Measured properties

Q: What thermal conductivity has been measured for Ge0.99Mn0.01Te (1.2e+21 carriers per cm³, lattice part, broad maximum between 70 and 100 K, 70 to 100 K)?
A: 4 W/(m K).

Task: give the experimental result for In1.81Sn0.19O3 (film, bixbyite, 200 nm polycrystalline film, through thickness, sputtered in 0.5% O2, composition from target).
Answer: thermal conductivity 6 W/(m K)

Q: What thermal conductivity has been measured for ZrSi2 (293 K)?
A: 15.6 W/(m K).

Q: What thermal conductivity has been measured for Bi (smoothed by polynomial fit in temperature, 545 K)?
A: 6.586 W/(m K).